Measured properties

According to lab measurements, Rh (initial density of shock-compression sample) has a density of 12.42 g/cm³.
In the laboratory, ZnS (β, hexagonal 6mm) shows a density of 4.1 g/cm³.